When BaTiO3 (perovskite, larger of two listed values, 298 K) is measured, the static permittivity is 2300.
Researchers measured ZrO2 (film, cubic) and found that its static permittivity is 31.